Reported measurements

Mn3O4 (tetragonal spinel, pseudocubic spinel cell, 298 K) was studied experimentally, and its unit cell equals a = 8.15 Å.

NbC0.87H0.38 (fcc) was studied experimentally, and its unit cell equals a = 4.47 Å.

As measured, Sc (hcp) is found to have a unit cell of a = 3.31 Å, c = 5.27 Å.

As measured, Li0.5Mn2.5O4 (tetragonally distorted spinel) is found to have a unit cell of a = 8.13 Å, c = 9.34 Å.

As measured, KAlSi3O8 (I4/m, hollandite type) is found to have a unit cell of a = 9.38 Å, c = 2.74 Å.

As measured, Zr2Co (I4/mcm, CuAl2 type) is found to have a unit cell of a = 6.36 Å, c = 5.47 Å.

As measured, Pr0.75Na0.2Ag0.05Mn0.98Co0.02O3 (powder, orthorhombic perovskite, 298 K) is found to have a unit cell of a = 5.47 Å, b = 7.75 Å, c = 5.47 Å.

Ta3N5 (orthorhombic) was studied experimentally, and its unit cell equals a = 3.89 Å, b = 10.26 Å, c = 10.28 Å.

FeSi (bcc-type cubic, 300 K) was studied experimentally, and its unit cell equals a = 2.77 Å.

As measured, Fe0.2Co3.8Sb11.5Te0.5 (Im-3, skutterudite) is found to have a unit cell of a = 9.04 Å.

Ru2Zr (P63/mmc, C14) was studied experimentally, and its unit cell equals a = 5.14 Å, c = 8.5 Å.

Pb2(UO2)3(PO4)2(OH)4(H2O)5 (dumontite) was studied experimentally, and its unit cell equals a = 8.16 Å, b = 16.73 Å, c = 7.02 Å.